Laboratory data

As measured, NaCrSi2O6 (ureyite (kosmochlor)) is found to have a density of 3.55 g/cm³.

NaAlSi2O6(H2O) (Ia-3d, analcime) was studied experimentally, and its density equals 2.26 g/cm³.

As measured, Ba(Tb0.5Nb0.5)O3 (perovskite-type) is found to have a density of 6.831 g/cm³.

As measured, HPO3 is found to have a density of 2.17 g/cm³.